Laboratory data

Ba4Nb14O23 by measurement -> unit cell a = 20.81 Å, b = 12.45 Å, c = 4.15 Å
MgZnSiO4 (olivine, 297 K) by measurement -> unit cell a = 4.78 Å, b = 10.25 Å, c = 5.99 Å